## LiTlHPO3 (C2, monoclinic)
Measured results
density: 4.91 g/cm³